Reported measurements

By experiment, one obtains for Al2O3 (ceramic, 99% alumina ceramic, at 1 MHz) a static permittivity of 9.7.
By experiment, one obtains for PbZr0.45Ti0.55O3 (film, epitaxial (001) sputtered film on Pt/MgO, along c) a static permittivity of 400.